Values from experiment

composition	saturation moment per atom (experimental) [μB]
NiFe1.75Al0.25O4 (Fd-3m, spinel, slowly cooled, 0 K)	0.186
Sc3In (approximate)	0.038
Sm2Co7B3	0.307
PtMnSb (F-43m, C1b, approximate value)	1.3
Fe2O3 (γ, 0 K)	0.46
Fe0.841Si0.159 (extrapolated to 0 K)	1.67
Ni0.35Zn0.65Fe1.748Al0.252O4 (Fd-3m, ceramic, spinel, from magnetisation near 5 kOe)	0.229
Y2Fe17H2.7	1.47
Dy2Fe17N2.8 (P63/mmc, Th2Ni17 type, 4.2 K)	1.15
NiFeCrO4 (per formula unit, saturation at 0 K)	0.11
La0.70Sr0.30MnO3 (rhombohedral)	0.72
Ni0.932Si0.068	0.36
Co2MnGe (Fm-3m, L2_1)	1.23
Ni0.618Ti0.078Fe2.304O4 (Fd-3m, spinel, 10 K)	0.3481
La0.60Ba0.40Fe0.08Mn0.92O3 (perovskite, maximum field 2 T, 10 K)	0.594
FeCoCrO4 (spinel)	0.143